By experiment, one obtains for I (83 to 290 K) a linear thermal expansion coefficient of 84 10⁻⁶/K.
Measurements on Pt (Fm-3m, fcc, 1273 K) yield a linear thermal expansion coefficient of 10 10⁻⁶/K.
By experiment, one obtains for GeO2 (along c, 300 K) a linear thermal expansion coefficient of 2 10⁻⁶/K.
By experiment, one obtains for Ce2S3 (along c, 300 K) a linear thermal expansion coefficient of 13 10⁻⁶/K.
Measurements on Sn (I41/amd, β, in the basal plane, 273 K) yield a linear thermal expansion coefficient of 16 10⁻⁶/K.
Measurements on Ca0.9Sr0.1F2 (Fm-3m, powder, fluorite, 438 K) yield a linear thermal expansion coefficient of 18 10⁻⁶/K.
By experiment, one obtains for NiO (approximate value, 293 K) a linear thermal expansion coefficient of 10 10⁻⁶/K.
By experiment, one obtains for LiAlSi4O10 (polycrystal, petalite, 293 to 873 K) a linear thermal expansion coefficient of 0.12 10⁻⁶/K.
Measurements on W (273 to 373 K) yield a linear thermal expansion coefficient of 4 10⁻⁶/K.
Measurements on Sn (I41/amd, β (white tin), in the basal plane, 173 K) yield a linear thermal expansion coefficient of 14 10⁻⁶/K.
Measurements on ZrSiO4 (ceramic, zircon) yield a linear thermal expansion coefficient of 3.8 10⁻⁶/K.
By experiment, one obtains for Pt (Fm-3m, fcc, 1200 K) a linear thermal expansion coefficient of 11 10⁻⁶/K.
Measurements on TiO (300 K) yield a linear thermal expansion coefficient of 6.7 10⁻⁶/K.
Measurements on SiC (ceramic, α, ceramic of density 3.14 g/cm3, 1273 K) yield a linear thermal expansion coefficient of 4.2 10⁻⁶/K.
By experiment, one obtains for Cu (polycrystal, hard-drawn) a linear thermal expansion coefficient of 17 10⁻⁶/K.
By experiment, one obtains for CdS (wurtzite, along c, 298 K) a linear thermal expansion coefficient of 2.5 10⁻⁶/K.
Measurements on Hg (R-3m, A10, in the basal plane, 153 K) yield a linear thermal expansion coefficient of 38 10⁻⁶/K.
By experiment, one obtains for Ni0.47Cu0.53 (constantan, composition converted from weight percent) a linear thermal expansion coefficient of 14 10⁻⁶/K.
Measurements on Ga (α, along c) yield a linear thermal expansion coefficient of 16 10⁻⁶/K.
Measurements on TiO2 (ceramic, 373 to 1273 K) yield a linear thermal expansion coefficient of 7.5 10⁻⁶/K.
By experiment, one obtains for GaAs (300 K) a linear thermal expansion coefficient of 5.4 10⁻⁶/K.
By experiment, one obtains for BaB2O4 (α, along a) a linear thermal expansion coefficient of 0.5 10⁻⁶/K.
By experiment, one obtains for NpO2 (298 K) a linear thermal expansion coefficient of 8.4 10⁻⁶/K.
Measurements on CaSrZr8(PO4)12 (NZP type, along a, 298 to 773 K) yield a linear thermal expansion coefficient of -0.7 10⁻⁶/K.
Measurements on AlPO4 (quartz, mean linear coefficient, 873 to 1573 K) yield a linear thermal expansion coefficient of -7.6 10⁻⁶/K.
Measurements on Ce0.5Sm0.5O1.75 (Fm-3m, fluorite, 293 to 1473 K) yield a linear thermal expansion coefficient of 12 10⁻⁶/K.
By experiment, one obtains for Nd (P63/mmc, α, double close-packed hexagonal, along a, 297 K) a linear thermal expansion coefficient of 7.6 10⁻⁶/K.
By experiment, one obtains for Ti (P63/mmc, α (hcp), in the basal plane, 298 K) a linear thermal expansion coefficient of 9.9 10⁻⁶/K.
By experiment, one obtains for ZnS (Irtran-2, 298 to 373 K) a linear thermal expansion coefficient of 6.6 10⁻⁶/K.
Measurements on CaCO3 (R-3c, calcite, in the basal plane, 273 to 358 K) yield a linear thermal expansion coefficient of -5.6 10⁻⁶/K.
By experiment, one obtains for Si3N4 (ceramic, conventional crystalline ceramic) a linear thermal expansion coefficient of 2.7 10⁻⁶/K.
By experiment, one obtains for TiN (film, industrial PVD coating) a linear thermal expansion coefficient of 9.4 10⁻⁶/K.